Measured properties

- MnB2 (P6/mmm, AlB2 type): Curie temperature (measured) 143 K
- La0.67Sr0.33MnO3 (film, epitaxial on (001) SrTiO3, +0.85% tensile strain): Curie temperature (measured) 320 K
- FeCr2S4: Curie temperature (measured) 180 K
- Fe80B20 (amorphous, metallic glass ribbon, fast heating): Curie temperature (measured) 685 K
- CuCr2Se4: Curie temperature (measured) 429 K
- CuFe2O4 (spinel, slow cooled): Curie temperature (measured) 726 K
- GdCo3: Curie temperature (measured) 612 K
- SmMn2Si2 (I4/mmm, polycrystal, ThCr2Si2 type, approximate, transition from antiferromagnetic to ferromagnetic on cooling): Curie temperature (measured) 35 K
- Fe0.8786Si0.1214 (6.5 wt% Si silicon steel): Curie temperature (measured) 973 K
- CoPt (atomically disordered): Curie temperature (measured) 830 K
- La(Fe0.73Al0.27)13: Curie temperature (measured) 250 K
- NiCo2O4 (Fd-3m, spinel, approximate): Curie temperature (measured) 350 K
- FeCoNiAl0.2Si0.2 (as-cast, arc-melted): Curie temperature (measured) 883 K
- Ba0.5La0.5Fe12O19 (P63/mmc, magnetoplumbite): Curie temperature (measured) 710 K
- La0.4Sm0.3Ca0.3MnO3: Curie temperature (measured) 109 K
- Ho0.98Dy0.02 (helix to distorted spiral with ferromagnetic c-axis component): Curie temperature (measured) 23 K